The band-gap energy is 0.54 eV for Mg2Ge and 0 eV for Hg2Mg.